Laboratory data

When ZnSiP2 (pseudodirect, reflectance spectra, 300 K) is measured, the band gap is 2.08 eV.
When TiO2 (P42/mnm, rutile, approximate) is measured, the band gap is 3.0 eV.
When Bi2S3 (film, indirect, electrodeposited film) is measured, the band gap is 1.25 eV.
When CuGa0.25In0.75Se2 is measured, the band gap is 1.13 eV.
Researchers measured Cu2S (p-type) and found that its band gap is 1.0 eV.
Researchers measured GaAs0.86Sb0.14 (polycrystal, photoconductivity, 300 K) and found that its band gap is 1.2 eV.
Researchers measured AlSb (indirect, 0 K) and found that its band gap is 1.7 eV.
When ReSi2 (thermal gap extrapolated to 0 K, from data above 500 K, resistivity vs temperature, 0 K) is measured, the band gap is 0.13 eV.
When GaAs (polycrystal, direct, n-type, extrapolated to 0 K, optical absorption, 0 K) is measured, the band gap is 1.52 eV.
Researchers measured ZnO (film, standard low-temperature value) and found that its band gap is 3.44 eV.
When InSb (approximate, 0 K) is measured, the band gap is 0.24 eV.
Researchers measured Pb4Gd2Te7 and found that its band gap is 0.58 eV.
Researchers measured Zn2In2O5 (3.6e+20 carriers per cm³) and found that its band gap is 2.9 eV.
Researchers measured PbO (P4/nmm, tetragonal, indirect) and found that its band gap is 1.9 eV.
Researchers measured Cu2O (optical absorption, 77 K) and found that its band gap is 2.17 eV.
When ErSnTe2 (orthorhombic) is measured, the band gap is 0.94 eV.